Laboratory data

Si (substitutional, for Au) | experimental | activation energy of diffusion 2 eV
W (for Th) | experimental | activation energy of diffusion 5.4 eV